Band gap
- K2Hg3Sn2S8: 2.4 eV
- K2SnAs2S6: 1.89 eV